Measured properties

Task: give the experimental result for Nd (enthalpy of sublimation at 298 K, 298 K).
Answer: cohesive energy 78.3 kcal/mol

Task: give the experimental result for K (Im-3m, A2, heat of sublimation at 298 K, 298 K).
Answer: cohesive energy 21.33 kcal/mol

Q: What cohesive energy has been measured for Yb (enthalpy of formation of gaseous atoms at 298 K, 298 K)?
A: 36.4 kcal/mol.

Q: What cohesive energy has been measured for Os (heat of formation of gaseous atoms)?
A: 187 kcal/mol.

Task: give the experimental result for Cd (enthalpy of atomisation at 298 K, 298 K).
Answer: cohesive energy 26.75 kcal/mol

Q: What cohesive energy has been measured for K?
A: 23 kcal/mol.

Q: What cohesive energy has been measured for Ni (sublimation enthalpy at 298 K, 298 K)?
A: 101.8 kcal/mol.

Q: What cohesive energy has been measured for Se (enthalpy of atomisation at 298 K, 298.15 K)?
A: 56.25 kcal/mol.